Measured properties

As measured, RuS2 (Pa-3, laurite) is found to have a band gap of 1.3 eV. InSb (F-43m, zincblende, 77 K) was studied experimentally, and its band gap equals 0.23 eV. As measured, PbTe (Fm-3m, rock-salt) is found to have a band gap of 0.3 eV. As measured, Ag2O (Pn-3m) is found to have a band gap of 1.2 eV. As measured, Si (indirect, approximate) is found to have a band gap of 1.12 eV. ZnGeP2 (pseudodirect, wavelength modulated absorption, 77 K) was studied experimentally, and its band gap equals 2.08 eV. As measured, Xe (fcc, exciton series limit) is found to have a band gap of 9.33 eV. As measured, Ge2Sb2Te5 (film, (111) face, metastable cubic, approximate, strongly p-type, epitaxial film with ordered vacancies, scanning tunnelling spectroscopy, 298 K) is found to have a band gap of 0.4 eV. MgTe (P63mc, β, wurtzite, direct) was studied experimentally, and its band gap equals 3.49 eV. Ga2O3 (β, approximate) was studied experimentally, and its band gap equals 4.7 eV. CuIn2Se3.5 (ordered vacancy compound) was studied experimentally, and its band gap equals 1.22 eV. As measured, Te (γ-Se type, 298 K) is found to have a band gap of 0.33 eV.